composition	heat capacity (measured) [J/(mol K)]
WO2 (298 K)	56.1
Y3Al5O12 (Ia-3d, garnet, Ti-doped)	360
W (298 K)	23.5
Na3UO4 (298 K)	173.01
Zn (298 K)	25.67
BaF2 (300.69 K)	71.04
ZnCl2 (from polynomial fit against temperature, 298 K)	71.339
BaSO4 (barytes, mean over range, 273 to 373 K)	107
ZnCl2 (298 K)	76.5
BN (cubic, 300 K)	14.9
Zn2SiO4 (298 K)	123.3
NaBr (cubic)	51.92
Fe	25.19
K (273 K)	29.63
SiO2 (α quartz, 298 K)	44.4
PbO	44.6
Ti (alpha, hexagonal, commercially pure, 288 K)	24.9
Mg (293 K)	24.3
Na2TiO3 (A, 298 K)	131.21
Pb (Fm-3m, fcc (A1), 298 K)	26.82
NbO2 (298 K)	57.45
FeS2 (Pa-3, pyrite, mean over 0-100 C, 273 to 373 K)	65.31
Ag (Fm-3m, fcc)	24.8
CsF (298 K)	52
Li2O (298 K)	53.7
Ce (mean over the temperature range, 273 to 373 K)	26.3
W (298.15 K)	24.27
Ir (fcc, 273 K)	24.9
CdSe (hexagonal)	52
C (graphite, approximate, graphite materials, 300 K)	8.65
Cd (293 K)	25.9
Al2O3 (sapphire, 300 K)	81